Reported measurements

Researchers measured Nb (298.15 K) and found that its heat capacity is 25 J/(mol K).

When Ag (average value for solid) is measured, the heat capacity is 26 J/(mol K).

When Fe0.879Si0.121 (polycrystal, rapidly quenched, Fe-6.5 wt% Si, 304 K) is measured, the heat capacity is 28 J/(mol K).

Researchers measured Pb (283 to 321 K) and found that its heat capacity is 27 J/(mol K).

When SiO2 (quartz, 273 K) is measured, the heat capacity is 42 J/(mol K).

Researchers measured Os and found that its heat capacity is 24 J/(mol K).

When Zr (P63/mmc, polycrystal, hcp, commercially pure grade 702, may contain Hf, 273 to 373 K) is measured, the heat capacity is 26 J/(mol K).

Researchers measured Ir (fcc, 293 K) and found that its heat capacity is 25 J/(mol K).

Researchers measured Al (Fm-3m, fcc) and found that its heat capacity is 25 J/(mol K).

Researchers measured Er (293 K) and found that its heat capacity is 28 J/(mol K).

When Al2O3 (R-3c, corundum, 298 K) is measured, the heat capacity is 79 J/(mol K).

When Ag (mean specific heat) is measured, the heat capacity is 25 J/(mol K).

When Al is measured, the heat capacity is 24 J/(mol K).

Researchers measured Rh (Fm-3m, fcc, 298 K) and found that its heat capacity is 25 J/(mol K).

When BN (hexagonal, 298 K) is measured, the heat capacity is 20 J/(mol K).

Researchers measured SiO2 (amorphous, silica glass) and found that its heat capacity is 45 J/(mol K).

When Pu (298 K) is measured, the heat capacity is 31 J/(mol K).

When Mn3O4 (298 K) is measured, the heat capacity is 140 J/(mol K).

Researchers measured Cs and found that its heat capacity is 31 J/(mol K).

Researchers measured Te (mean over 0-100 C, 273 to 373 K) and found that its heat capacity is 26 J/(mol K).

When Li3N is measured, the heat capacity is 76 J/(mol K).

Researchers measured NaI (298 K) and found that its heat capacity is 54 J/(mol K).

When KAlSi3O8 (orthoclase) is measured, the heat capacity is 218 J/(mol K).

Researchers measured Cu (electrolytic copper, 99.9%) and found that its heat capacity is 24 J/(mol K).

Researchers measured Y3Al5O12 (ceramic, garnet, 298 K) and found that its heat capacity is 358 J/(mol K).

When In (mean over 0-100 °C, 273 to 373 K) is measured, the heat capacity is 28 J/(mol K).

When WO2.9 (298 K) is measured, the heat capacity is 71 J/(mol K).

Researchers measured Sn (white, source labels it c_v, 300 K) and found that its heat capacity is 26 J/(mol K).

Researchers measured (NH4)2C2O4 (298 K) and found that its heat capacity is 226 J/(mol K).

When CrBr3 (298.15 K) is measured, the heat capacity is 96 J/(mol K).

When Ir (Fm-3m, fcc, 298 K) is measured, the heat capacity is 24 J/(mol K).

Researchers measured SrI2 (298 K) and found that its heat capacity is 82 J/(mol K).